Measured properties

H8Si(Mo2O7)6(H2O)28 was studied experimentally, and its melting point equals 45 °C.

As measured, Mg2Si (CaF2 type) is found to have a melting point of 1077 °C.

As measured, ZrC (Fm-3m, NaCl type (B1)) is found to have a melting point of 3530 °C.

(NO)2S3O10 was studied experimentally, and its melting point equals 143 °C.